Experimental results

compound & method & Curie temperature [K] \\
\hline
Ba2Zn2Fe28O46 (X-type hexaferrite) & experiment & 705 \\
UGe2 & experiment & 53.5 \\
Er (P63/mmc, hcp, ferromagnetic to antiferromagnetic transition) & experiment & 20 \\
BaFe18O27 (W-type hexaferrite) & experiment & 728 \\
DyCo4B & experiment & 427 \\
Sr2FeReO6 (I4/mmm, double perovskite, tetragonal) & experiment & 410 \\
Co2TiO4 (inverse spinel, ferrimagnetic Néel temperature) & experiment & 55 \\
CeFe11TiN1.6 (tetragonal) & experiment & 719 \\
Y3Fe5O12 (ferrimagnetic garnet, listed as Néel temperature) & experiment & 553 \\
UGe2 (Cmmm, orthorhombic) & experiment & 53 \\
Pt0.9949Co0.0051 & experiment & 2.7 \\
MnPt3 (Pm-3m, Cu3Au type) & experiment & 390 \\
Ni54.27Mn21.30Ga24.43 (powder, on heating, stress-relief annealed in vacuum) & experiment & 351.7 \\
La0.7Sr0.3Mn0.9Cr0.1O3 & experiment & 326 \\
Tb0.9Y0.1Co3B2 (read from a figure) & experiment & 26.5 \\
CoCr0.325Ga0.675 (quenched) & experiment & 374 \\
PdPtF6 & experiment & 25 \\
La0.67Ba0.33Mn0.98Ti0.02O3 & experiment & 314 \\
SmCo12B6 (R-3m) & experiment & 157.5 \\
Eu8Ga16Ge30 (α, clathrate-VIII) & experiment & 10 \\
FeCr2S4 (normal spinel) & experiment & 180 \\
Ni52.2Mn34.3In13.5 (polycrystal, austenite, melt-spun ribbon, austenite phase) & experiment & 285 \\
Er (antiferromagnetic to ferromagnetic on cooling) & experiment & 19.6 \\
MgFe2O4 (spinel, sintered at 1315 C) & experiment & 713 \\